{"formula": "Mn5O8", "source": "lab-measured", "unit cell": "a = 10.34 Å, b = 5.72 Å"}
{"formula": "Bi4Ti2.90Mn0.10O11.7 (layered perovskite, B2cb setting, 298 K)", "source": "lab-measured", "unit cell": "a = 5.406 Å, b = 5.418 Å, c = 32.791 Å"}
{"formula": "Sc (hexagonal)", "source": "lab-measured", "unit cell": "a = 3.31 Å, c = 5.28 Å"}
{"formula": "Ir3Si (U3Si type)", "source": "lab-measured", "unit cell": "a = 5.22 Å, c = 7.95 Å"}
{"formula": "Na2CuSi4O10 (litidionite type, triclinic)", "source": "lab-measured", "unit cell": "a = 10.613 Å, b = 7.85 Å, c = 6.944 Å"}
{"formula": "NaErS2 (R-3m, α-NaFeO2 type)", "source": "lab-measured", "unit cell": "a = 3.939 Å, c = 19.98 Å"}
{"formula": "CsHg(NO2)3 (perovskite, cubic or pseudocubic cell)", "source": "lab-measured", "unit cell": "a = 5.475 Å"}
{"formula": "Cu2GeO4 (I41/amd, hausmannite type)", "source": "lab-measured", "unit cell": "a = 5.593 Å, c = 9.396 Å"}
{"formula": "(PbO)3(H2O) (tetragonal)", "source": "lab-measured", "unit cell": "a = 8.06 Å, c = 9.44 Å"}
{"formula": "RbFeCl3 (P63/mmc, CsNiCl3 type)", "source": "lab-measured", "unit cell": "a = 7.06 Å, c = 6.02 Å"}
{"formula": "Lu2Co3Ga9 (Y2Co3Ga9 type)", "source": "lab-measured", "unit cell": "a = 12.662 Å, b = 7.313 Å, c = 9.322 Å"}
{"formula": "Ni2MnGa (nonmodulated tetragonal martensite, cell based on L2_1 axes, nominal composition)", "source": "lab-measured", "unit cell": "a = 5.46 Å, c = 6.58 Å"}
{"formula": "Ca3(SiO3OH)2(H2O)2 (afwillite)", "source": "lab-measured", "unit cell": "a = 16.27 Å, b = 5.63 Å, c = 13.23 Å"}
{"formula": "Yb2Si2O7 (P41212, tetragonal, P41212)", "source": "lab-measured", "unit cell": "a = 6.574 Å, c = 11.98 Å"}
{"formula": "TaS2 (P63/mmc, 2Ha-NbS2 type)", "source": "lab-measured", "unit cell": "c = 12.07 Å"}
{"formula": "BeTe (F-43m, zincblende)", "source": "lab-measured", "unit cell": "a = 5.6 Å"}
{"formula": "SiO2 (β-quartz, high-temperature form)", "source": "lab-measured", "unit cell": "a = 4.99 Å, c = 5.45 Å"}
{"formula": "Gd(Fe0.33Al0.67)12 (I4/mmm, ThMn12 type)", "source": "lab-measured", "unit cell": "a = 8.74 Å, c = 5.05 Å"}
{"formula": "HoNi4B (P6/mmm, 298 K)", "source": "lab-measured", "unit cell": "a = 4.975 Å"}
{"formula": "GdCrO3 (orthorhombic, Pbnm setting)", "source": "lab-measured", "unit cell": "a = 5.312 Å, b = 5.515 Å, c = 7.6 Å"}
{"formula": "PtPAs (Pa-3, pyrite, 298 K)", "source": "lab-measured", "unit cell": "a = 5.842 Å"}
{"formula": "SiO2 (hexagonal)", "source": "lab-measured", "unit cell": "a = 4.91 Å, c = 5.394 Å"}
{"formula": "Na6ClF(SO4)2 (Fm-3m, sulphohalite)", "source": "lab-measured", "unit cell": "a = 10.071 Å"}
{"formula": "CdMo6S8 (R-3, Chevrel phase, rhombohedral, hexagonal axes)", "source": "lab-measured", "unit cell": "a = 9.437 Å, c = 10.729 Å"}
{"formula": "HoBa2Cu3O7 (oxygen content 7-δ)", "source": "lab-measured", "unit cell": "c = 11.676 Å"}
{"formula": "La2Fe14B (tetragonal R2Fe14B)", "source": "lab-measured", "unit cell": "a = 8.84 Å, c = 12.37 Å"}
{"formula": "NiAs2 (orthorhombic, polymorph with a = 5.752 A)", "source": "lab-measured", "unit cell": "c = 11.42 Å"}
{"formula": "SiO2 (C30)", "source": "lab-measured", "unit cell": "a = 4.97 Å, c = 6.93 Å"}
{"formula": "Na2GeO3 (orthorhombic)", "source": "lab-measured", "unit cell": "a = 10.88 Å, b = 6.22 Å, c = 4.92 Å"}
{"formula": "UB4 (tetragonal)", "source": "lab-measured", "unit cell": "a = 7.075 Å, c = 3.979 Å"}
{"formula": "Al4GdNi (orthorhombic)", "source": "lab-measured", "unit cell": "a = 4.087 Å, b = 6.69 Å, c = 15.3 Å"}
{"formula": "XeF6 (III (monoclinic), P21/b setting, alpha is the monoclinic angle)", "source": "lab-measured", "unit cell": "a = 16.8 Å, b = 23.93 Å, c = 16.95 Å"}